Measurements on La0.4Sr0.6Co0.2Fe0.8O3 (oxygen-nonstoichiometric (3-delta), 373 to 673 K) yield a linear thermal expansion coefficient of 16.8 10⁻⁶/K.
Measurements on InAs (F-43m, zincblende) yield a linear thermal expansion coefficient of 5 10⁻⁶/K.
By experiment, one obtains for Al0.2Ga0.8PO4 (low cristobalite, orthorhombic, mean below transition to cubic phase, along c) a linear thermal expansion coefficient of 25.9 10⁻⁶/K.
Measurements on Al2O3 (ceramic, 99.9% pure, 298 K) yield a linear thermal expansion coefficient of 6.4 10⁻⁶/K.
Measurements on Bi4(SiO4)3 (ceramic, glass-free tape sintered at 900 C) yield a linear thermal expansion coefficient of 7.09 10⁻⁶/K.
Measurements on Y3Fe5O12 (200 K) yield a linear thermal expansion coefficient of 7 10⁻⁶/K.
By experiment, one obtains for KCl (Fm-3m, rocksalt, 172 K) a linear thermal expansion coefficient of 32 10⁻⁶/K.
Measurements on TiN (Fm-3m, B1-NaCl) yield a linear thermal expansion coefficient of 9.4 10⁻⁶/K.
By experiment, one obtains for WC (1673 K) a linear thermal expansion coefficient of 5.8 10⁻⁶/K.
Measurements on Co (hcp) yield a linear thermal expansion coefficient of 14.2 10⁻⁶/K.
By experiment, one obtains for ZnSe (200 K) a linear thermal expansion coefficient of 5.86 10⁻⁶/K.
By experiment, one obtains for Al2O3 (R-3c, ceramic, α (corundum), 99.9% alumina, grain size 1-6 um, 298 to 1373 K) a linear thermal expansion coefficient of 8 10⁻⁶/K.
By experiment, one obtains for Mn (303 to 773 K) a linear thermal expansion coefficient of 29.8 10⁻⁶/K.
By experiment, one obtains for Ag (approximate, 293 to 373 K) a linear thermal expansion coefficient of 19 10⁻⁶/K.
By experiment, one obtains for NaCl (293 K) a linear thermal expansion coefficient of 39.1 10⁻⁶/K.
By experiment, one obtains for Ca2Al2FeSi3O12(OH) (epidote, along b, 298 K) a linear thermal expansion coefficient of 8.6 10⁻⁶/K.
By experiment, one obtains for La0.55Sr0.4Co0.2Fe0.8O3 (A-site deficient, oxygen nonstoichiometric, 973 K) a linear thermal expansion coefficient of 14.2 10⁻⁶/K.
Measurements on Li (recommended value, 100 K) yield a linear thermal expansion coefficient of 21 10⁻⁶/K.
By experiment, one obtains for GaN (P63mc, 2H) a linear thermal expansion coefficient of 5.6 10⁻⁶/K.
By experiment, one obtains for Ti5Si3 (P63/mcm, D8_8, Mn5Si3 type) a linear thermal expansion coefficient of 11 10⁻⁶/K.
By experiment, one obtains for MgAl2O4 (293 K) a linear thermal expansion coefficient of 7 10⁻⁶/K.
By experiment, one obtains for K2Mg2(SO4)3 (langbeinite, 298 K) a linear thermal expansion coefficient of 13 10⁻⁶/K.
Measurements on SiO2 (quartz, in the basal plane, 298 K) yield a linear thermal expansion coefficient of 13.65 10⁻⁶/K.
Measurements on Mg2Si (Fm-3m, CaF2 type) yield a linear thermal expansion coefficient of 14.8 10⁻⁶/K.